{"formula": "LiBr", "source": "experimental", "Schottky defect formation energy [kcal/mol]": 42}
{"formula": "KBr", "source": "experimental", "Schottky defect formation energy [kcal/mol]": 56}
{"formula": "NH4Cl (solid, enthalpy per defect pair, derived from intrinsic and extrinsic activation enthalpies)", "source": "experimental", "Schottky defect formation energy [kcal/mol]": 48}